Experiment gives AlAs a static permittivity of 10. Experiment gives Pb(Zr0.52Ti0.48)O3 (eps33, constant stress (free), along c) a static permittivity of 730.